FeAsO4(H2O)2 (scorodite) | experimental | unit cell a = 10 Å, b = 10.28 Å, c = 8.94 Å
Pd2Si (C22 type) | experimental | unit cell a = 6.49 Å, c = 3.45 Å
NiS2 (Pa-3, powder, pyrite type, synthesised in LiCl-KCl melt) | experimental | unit cell a = 5.68 Å
PbLa2Se4 (I-43d, Th3P4 type) | experimental | unit cell a = 9.11 Å
KMgF3 (cubic) | experimental | unit cell a = 4.01 Å
BaMnSnS4 (orthorhombic) | experimental | unit cell b = 21.8 Å
CaSiO3 (wollastonite (triclinic)) | experimental | unit cell a = 7.94 Å, b = 7.32 Å, c = 7.07 Å
GdCoGe (TiNiSi type) | experimental | unit cell a = 7 Å, b = 4.27 Å, c = 7.25 Å
Ba(Ba0.5Os0.5)O3 (tetragonal perovskite) | experimental | unit cell a = 8.66 Å, c = 8.34 Å
La0.97Ce0.03FeO3 (powder, orthorhombic perovskite) | experimental | unit cell a = 5.56 Å, b = 7.85 Å, c = 5.55 Å
NaSi4O8(OH)(H2O)4 (I41/amd, powder, RUB-18, synthetic) | experimental | unit cell a = 7.33 Å, c = 44.32 Å
Pd2As (P-62m, β, Fe2P type (C22)) | experimental | unit cell a = 6.62 Å, c = 3.6 Å
Ni3Sn (hexagonal) | experimental | unit cell a = 5.29 Å, c = 4.25 Å
Fe4(Ru(CN)6)3 (powder, ruthenium purple, iron(III) counter cation) | experimental | unit cell a = 10.42 Å
Nb3Rh (Pm-3n, polycrystal, W3O type (cP8)) | experimental | unit cell a = 5.13 Å
K2(UO2)2(Si2O5)3(H2O)4 (weeksite, orthorhombic pseudo-cell, true cell parameters doubled) | experimental | unit cell a = 7.11 Å, b = 17.9 Å, c = 7.09 Å
CaCu (α) | experimental | unit cell a = 38.8 Å, b = 4.27 Å, c = 5.89 Å
Ga2Sn2S5 (orthorhombic) | experimental | unit cell b = 6.22 Å
Ga6Mn5 (decagonal quasicrystal, period along tenfold axis, rounded, along c) | experimental | unit cell c = 12 Å
TbCl3(H2O)6 (298 K) | experimental | unit cell a = 9.62 Å
Fe2GeSe4 (orthorhombic) | experimental | unit cell c = 6.2 Å
Ni5.45GeTe2 (tetragonal) | experimental | unit cell c = 19.03 Å
Ti0.969Mo0.031 (α″ martensite (orthorhombic)) | experimental | unit cell a = 2.98 Å
H2SeO4 (orthorhombic) | experimental | unit cell a = 8.17 Å, b = 8.52 Å, c = 4.61 Å